Laboratory data

Researchers measured Cu2GeS3 (cubic (disordered), high-temperature phase, stable above 940 K) and found that its unit cell is a = 5.32 Å.
When PuFe2 (Fd-3m, C15 Laves (MgCu2 type)) is measured, the unit cell is a = 7.19 Å.
Researchers measured Ti2Ga3 (powder, Ti2Ga3 type (tP10)) and found that its unit cell is a = 6.28 Å, c = 4.01 Å.
When SiO2 (P42/mnm, stishovite, 296 K) is measured, the unit cell is a = 4.18 Å.
When RhGe1.5S1.5 (skutterudite) is measured, the unit cell is a = 8.27 Å.
Researchers measured Mo7.8V1.2NbTe0.937O28.9 (powder, M1) and found that its unit cell is a = 21.13 Å, b = 26.66 Å, c = 4.01 Å.
When (NH4)3Zr(O2)F5 (Fm-3m, elpasolite) is measured, the unit cell is a = 9.44 Å.
Researchers measured Pb2Ni3Se2 (trigonal) and found that its unit cell is a = 5.62 Å.
When Dy(OH)2Cl (1s monoclinic) is measured, the unit cell is a = 6.15 Å.
Researchers measured Mg1.2667Fe1.6Nb0.1333O4 (Fd-3m, ceramic, spinel, slowly cooled from 1200 C) and found that its unit cell is a = 8.38 Å.
When Rb2MnCl4 (I4/mmm, powder, K2NiF4 type) is measured, the unit cell is a = 5.05 Å.
Researchers measured PtHg (CuAu type, face-centred tetragonal cell) and found that its unit cell is a = 4.2 Å, c = 3.82 Å.
Researchers measured Bi2MoO6 (high-temperature, tetragonal, La2MoO6 type) and found that its unit cell is a = 3.95 Å, c = 17.21 Å.
Researchers measured Cs2TiCl6 and found that its unit cell is a = 10.23 Å.
Researchers measured HfSe2 (P-3m1, CdI2 type) and found that its unit cell is a = 3.75 Å.
When GdP is measured, the unit cell is a = 5.73 Å.
Researchers measured Sm3S4 (I-43d, Th3P4 type) and found that its unit cell is a = 8.56 Å.
When Nd2Co3Ge5 (Lu2Co3Si5 type) is measured, the unit cell is a = 9.77 Å, b = 11.93 Å, c = 5.81 Å.
When K2CaSi4O10(H2O)5 (cryptophyllite) is measured, the unit cell is a = 6.49 Å, b = 6.99 Å, c = 32.09 Å.
Researchers measured CdSe and found that its unit cell is a = 4.3 Å, c = 7.01 Å.
Researchers measured Na2CO3 and found that its unit cell is a = 9.01 Å, b = 5.23 Å.
When Y2Ba3Cu5O11 (oxygen content 11-δ) is measured, the unit cell is a = 3.82 Å, b = 3.87 Å, c = 18.93 Å.
When PrMnO3 (GdFeO3 type, Pnma setting) is measured, the unit cell is b = 7.63 Å, c = 5.44 Å.
When OsB1.2 (AlB2 or WC type, approximate composition) is measured, the unit cell is c = 2.87 Å.
When MgAlSi (U, needle precipitate in Al alloy) is measured, the unit cell is a = 6.75 Å, b = 4.05 Å, c = 7.94 Å.
Researchers measured Y2.98Fe4.68Si0.34O12 (Ia-3d, garnet) and found that its unit cell is a = 12.35 Å.
When Nd (α (hcp)) is measured, the unit cell is a = 3.66 Å, c = 11.8 Å.
When LuH2 (Fm-3m, fluorite type) is measured, the unit cell is a = 5.03 Å.
When CsNpF6 (rhombohedral) is measured, the unit cell is a = 8.02 Å, c = 8.39 Å.
Researchers measured Na6GaP3 (triclinic) and found that its unit cell is a = 7.97 Å, b = 7.97 Å, c = 16.92 Å.
When NH4H2PO4 (I-42d, tetragonal) is measured, the unit cell is a = 7.5 Å, c = 7.55 Å.
When Fe2C (P3m1) is measured, the unit cell is a = 2.75 Å, c = 4.35 Å.